- ZnI2 (cubic): melting point (experimental) 446 °C
- Na2CO3(H2O)10 (natron, incongruent): melting point (experimental) 32 °C
- BaAl2O4 (hexagonal): melting point (experimental) 1827 °C
- Zr5Al3 (incongruent): melting point (experimental) 1395 °C
- LiNO3: melting point (experimental) 260 °C
- Cs2CdCl4 (H, beta-K2SO4 type, congruent): melting point (experimental) 473 °C
- ThO2 (Fm-3m, fluorite): melting point (experimental) 3300 °C
- K2BeCl4 (congruent): melting point (experimental) 530 °C
- Ti (Im-3m, β, bcc): melting point (experimental) 1678 °C
- GaSb (F-43m, sphalerite): melting point (experimental) 710 °C
- NaCl (Fm-3m, rocksalt): melting point (experimental) 801 °C
- BeO (hexagonal): melting point (experimental) 2524 °C
- CaI2: melting point (experimental) 783 °C
- B2O3 (hexagonal, approximate): melting point (experimental) 450 °C
- Ga2O3 (C2/m, β (monoclinic)): melting point (experimental) 1800 °C